Reported measurements

- LiNbO3: piezoelectric coefficient e22 (measured) 2.37 C/m²